Laboratory data

CdTe (approximate value) was studied experimentally, and its band gap equals 1.45 eV. As measured, Ga0.57In0.43P (direct, electroreflectance, 300 K) is found to have a band gap of 2.04 eV. As measured, Cu3AsSe4 (sphalerite, electrical measurements) is found to have a band gap of 0.76 eV. PbSe was studied experimentally, and its band gap equals 0.15 eV. As measured, CrSi2 (P6222, C40) is found to have a band gap of 0.35 eV. Ba14Si4Sb8Te32(Te3) (monoclinic) was studied experimentally, and its band gap equals 0.8 eV. As measured, WO3 (P21/c, powder, monoclinic I (γ-WO3), quasi-cubic crystals, mixed {002}, {200}, {020} facets) is found to have a band gap of 2.71 eV. As measured, CaSe (Fm-3m, NaCl type, indirect, X conduction band to Gamma valence band, 2 K) is found to have a band gap of 3.85 eV. CdTe (0 K) was studied experimentally, and its band gap equals 1.56 eV. As measured, Co2O3 (approximate value) is found to have a band gap of 1.8 eV. As measured, Si (indirect, 195 K) is found to have a band gap of 1.11 eV. AlP was studied experimentally, and its band gap equals 2.48 eV. FeSi2 (β, direct) was studied experimentally, and its band gap equals 0.85 eV. As measured, HfS2 is found to have a band gap of 1.96 eV. As measured, Al0.0775Ga0.9225N (P63mc, film, wurtzite, from near-band-edge emission peak, n-type unintentionally doped, on sapphire, micro-photoluminescence, 298 K) is found to have a band gap of 3.62 eV. AgInTe2 (thermal gap, 300 K) was studied experimentally, and its band gap equals 0.89 eV. PbSe (deduced from injection laser emission in magnetic field, magnetooptic laser emission, 10 K) was studied experimentally, and its band gap equals 0.14 eV. GaN (film, n-type, Si-doped, photoluminescence peak, 298 K) was studied experimentally, and its band gap equals 3.4 eV. CuIn(Se0.59S0.41)2 (film) was studied experimentally, and its band gap equals 1.15 eV. Ga2O3 (α) was studied experimentally, and its band gap equals 5.2 eV. As measured, CdS is found to have a band gap of 2.46 eV. As measured, HgI2 (alpha (tetragonal, red)) is found to have a band gap of 2.13 eV. InSb (approximate value, optical absorption, 0 K) was studied experimentally, and its band gap equals 0.23 eV. KTaO3 (Pm-3m, perovskite, cubic, Ca-doped sample, electroreflectance) was studied experimentally, and its band gap equals 3.57 eV. PbTe (298 K) was studied experimentally, and its band gap equals 0.31 eV. As measured, Zn0.89Cd0.11Se0.61Te0.39 (film, low temperature, epitaxial layer, photocurrent spectra) is found to have a band gap of 2.22 eV. As measured, GaAs is found to have a band gap of 1.51 eV. As measured, Te (direct, from exponential fit to pressure dependence, photoconductivity) is found to have a band gap of 0.33 eV. Cu6GeWSe8 (polycrystal, hexagonal) was studied experimentally, and its band gap equals 1.59 eV. As measured, Ga0.484In0.516P (film, PL peak energy, very low ordering, grown on (111)Ga GaAs, composition from Raman, photoluminescence peak, 298 K) is found to have a band gap of 1.87 eV. ZnO (direct, bulk) was studied experimentally, and its band gap equals 3.27 eV. As measured, P (orthorhombic) is found to have a band gap of 0.33 eV.